According to lab measurements, Sr3P(BO3) (hexagonal) has a unit cell of a = 5.259 Å, c = 12.706 Å.
According to lab measurements, YB4 (P4/mbm, tetragonal) has a unit cell of a = 7.11 Å, c = 4.019 Å.
In the laboratory, La0.9K0.1Ga0.9Mg0.1O2.85 (Pm-3m, powder, cubic perovskite) shows a unit cell of a = 3.896 Å.
In the laboratory, ZnCO3 (R-3c, smithsonite) shows a unit cell of a = 4.66 Å, c = 14.99 Å.
According to lab measurements, MgLiAs (C1) has a unit cell of a = 6.21 Å.
According to lab measurements, RbFeF3 (perovskite-type) has a unit cell of a = 4.174 Å.
According to lab measurements, Mn2O3 (Ia-3, D5_3 (bixbyite type)) has a unit cell of a = 9.42 Å.
According to lab measurements, Pr2O2SO4 (powder, orthorhombic) has a unit cell of a = 4.245 Å.
According to lab measurements, Eu0.05Ta0.15W0.85O3 (orthorhombic perovskite) has a unit cell of a = 5.313 Å, b = 5.378 Å, c = 3.78 Å.
In the laboratory, HoCuSi (P63/mmc, Ni2In (ZrBeSi) type) shows a unit cell of a = 4.133 Å.
In the laboratory, Gd (cph) shows a unit cell of a = 3.63 Å.
In the laboratory, CuHgSCl (orthorhombic, 298 K) shows a unit cell of a = 9.844 Å, b = 17.752 Å, c = 4.095 Å.
According to lab measurements, Pb6Bi2Na2(PO4)6Cl2 (P63/m, apatite) has a unit cell of a = 9.849 Å, c = 7.195 Å.
According to lab measurements, CoSb3 (Im-3, skutterudite) has a unit cell of a = 9.041 Å.
According to lab measurements, CoNiSn (P63/mmc, Ni2In type) has a unit cell of a = 4.095 Å, c = 5.208 Å.
In the laboratory, Yb2SnSe5 (tetragonal) shows a unit cell of a = 5.26 Å, c = 8.04 Å.
According to lab measurements, Gd0.5Er0.5Cr0.9Mn0.1O3 (ceramic, orthorhombic perovskite, 298 K) has a unit cell of a = 5.534 Å, b = 7.554 Å, c = 5.271 Å.
In the laboratory, Zr2InN (MAX phase) shows a unit cell of a = 3.27 Å, c = 14.83 Å.
In the laboratory, P5N5Cl10 (cyclic pentamer) shows a unit cell of a = 19.37 Å, b = 15.42 Å, c = 6.23 Å.
According to lab measurements, Sm0.5Ca0.5Mn0.975Cr0.025O3 (polycrystal, orthorhombic perovskite, Pnma, 298 K) has a unit cell of a = 5.438 Å, b = 7.575 Å, c = 5.378 Å.
According to lab measurements, IrB1.35 (monoclinic) has a unit cell of a = 10.525 Å, b = 2.91 Å, c = 6.099 Å.
In the laboratory, La5.99Ce0.01Ca4(SiO4)6F2 (P63/m, powder, fluorapatite structure) shows a unit cell of a = 9.771 Å, c = 7.235 Å.
According to lab measurements, Cu2Ce4S7 (hexagonal) has a unit cell of a = 10.232 Å, c = 5.677 Å.
According to lab measurements, NaCuO2 has a unit cell of a = 6.351 Å, b = 2.747 Å, c = 6.103 Å.
According to lab measurements, CuMgAs (P4/nmm, Cu2Sb type) has a unit cell of a = 3.95 Å, c = 6.22 Å.
In the laboratory, Al70Co15Ni10Tb5 (pentagonal quasicrystal, period along fivefold axis, rapidly solidified) shows a unit cell of c = 4 Å.
According to lab measurements, Eu3B2N4 (cubic) has a unit cell of a = 7.624 Å.
In the laboratory, K0.5NbS2(H2O)0.4 (P-62c) shows a unit cell of a = 3.35 Å, c = 17.94 Å.
In the laboratory, Cu2O (cubic, 300 K) shows a unit cell of a = 4.27 Å.
According to lab measurements, V6O13 (monoclinic, low-temperature, below the 151 K transition) has a unit cell of a = 11.963 Å, b = 3.707 Å, c = 10.064 Å.
According to lab measurements, La0.9Sr0.1In0.8Mg0.2O2.85 (powder, orthorhombic GdFeO3 type) has a unit cell of a = 5.719 Å, b = 8.206 Å, c = 5.923 Å.
In the laboratory, UPt2Ge2 (P4/nmm, CaBe2Ge2 type) shows a unit cell of a = 4.33 Å, c = 9.752 Å.